| composition | thermal conductivity [W/(m K)], lab-measured |
|---|---|
| BN (ceramic, hexagonal, typical recommended value, 373 K) | 34 |
| SiO2 (amorphous, 1200 K) | 2.17 |
| Sn24P19.3Br4I4 (clathrate) | 0.45 |
| Bi0.92Sb0.08 (lattice part, electronic part separated using magnetic field, along c, 80 K) | 1.7 |
| Al2O3 (ceramic, 99% alumina, 298 K) | 33 |
| SiC (ceramic, technical ceramic, bulk density 3.10 g/cm3) | 100 |
| U (343 K) | 29.7 |
| SiO2 (quartz, normal conditions, along c) | 12 |
| Ba6Yb2Al4O15 (ceramic, monoclinic, about 95% dense, from diffusivity with calculated heat capacity, 1073 K) | 0.98 |
| C (Fd-3m, diamond, type IIa, 473 K) | 1300 |
| Ag6.5Sb6.5Ge37Te50 (rhombohedral, 300 K) | 1.6 |
| TiO2 (ceramic, rough guide value, 373 K) | 6.5 |
| Si3N4 (ceramic, typical recommended value, 773 K) | 24 |
| Th (1000 K) | 58 |
| PbTe (n-type, doped with 0.25% Bi, 773 K) | 1.3 |
| Al2O3 (alumina, substrate material, 373 K) | 31 |
| Pu (δ, 698 K) | 12.1 |
| Na (298 K) | 131 |
| Ce (γ (fcc), 298 K) | 11.3 |
| SiO2 (amorphous, typical value, solid phase) | 1.4 |
| Cu26Cr2Ge6S32 (lattice part) | 0.48 |
| Dy2Zr2O7 (ceramic, fluorite, corrected to full density, 473 K) | 1.45 |
| CoSi2 (polycrystal, approximate, 80 K) | 72 |
| Ag0.9978Au0.0022 (77 K) | 401 |